Laboratory data

[measured] GaN (F-43m, zincblende, direct, Gamma point, 0 K): band gap = 3.3 eV